Measured properties

## Be (298 K)
Lab-measured results
heat capacity: 17 J/(mol K)

## Ni (99.9% pure, 293 K)
Lab-measured results
heat capacity: 26 J/(mol K)

## K2CO3 (298 K)
Lab-measured results
heat capacity: 125 J/(mol K)

## PbCl2 (298 K)
Lab-measured results
heat capacity: 77 J/(mol K)

## CaCl2(H2O)6
Lab-measured results
heat capacity: 320 J/(mol K)

## Cr (mean over range, 295 to 324 K)
Lab-measured results
heat capacity: 22 J/(mol K)

## Se (298.2 K)
Lab-measured results
heat capacity: 24 J/(mol K)

## Sm (α-Sm, 300 K)
Lab-measured results
heat capacity: 27 J/(mol K)

## Ag (fcc, 293 K)
Lab-measured results
heat capacity: 25 J/(mol K)

## BaTiO3
Lab-measured results
heat capacity: 100 J/(mol K)

## VO0.86 (298 K)
Lab-measured results
heat capacity: 36 J/(mol K)

## VC (298.15 K)
Lab-measured results
heat capacity: 33 J/(mol K)

## SiC (298 K)
Lab-measured results
heat capacity: 27 J/(mol K)

## Ca
Lab-measured results
heat capacity: 26 J/(mol K)

## LaMnO3 (298 K)
Lab-measured results
heat capacity: 104 J/(mol K)

## Fe2O3 (hematite, 298 K)
Lab-measured results
heat capacity: 113 J/(mol K)